Laboratory data

compound	bond length (measured) [Å]
Cr2HgS4 (Fd-3m, spinel, for Cr-S)	2.4
CrO3 (bridging oxygen, for Cr-O)	1.748